composition	diffusion prefactor D0 (experimental) [cm²/s]
MgO (for O)	4.3e-05
Pb (for Hg, 466 to 573 K)	1.05
NaCl (diffusion from a large source, for Mn, 623 to 973 K)	0.00348
Zr (β, for N, 1193 to 1913 K)	0.015
Nb (true diffusion coefficient, free of surface effects, for H, 273 to 573 K)	0.0005
Fe (Im-3m, bcc, interstitial diffusion, for C)	0.011
Fe0.94O (for Fe, 973 to 1613 K)	0.0086
Ag0.9675Sb0.0325 (for Ag)	0.0012
Cd (hcp, for Cd, along c)	0.12
Pd0.7Ag0.3 (foil not annealed, for D)	0.0011
Si (boron below 1e19 cm-3, for B)	3.17
Pd (for H)	0.0084
Ni (for Ni)	2.9
InP (for S, 858 to 981 K)	0.00036
Ni (polycrystal, for C, 873 to 1173 K)	0.1
Sn (for Sn, in the basal plane, 451 to 495 K)	1.4
W (for Ir, 2007 to 2960 K)	0.32
Fe0.568Cr0.432 (for Fe, 1273 to 1473 K)	5
Ti (Im-3m, polycrystal, β, higher-energy term of two listed, for Nb, 1273 to 1873 K)	20
Fe0.9896Mn0.0104 (polycrystal, for Mn, 983 to 1573 K)	0.055
Pb (for Sn, 468 to 595 K)	0.29
Y (P63/mmc, hcp, for N)	0.001
Ni0.507Co0.493 (for Ni, 1377 to 1620 K)	0.25
Bi2Te3 (for Sn, 533 to 773 K)	3e-08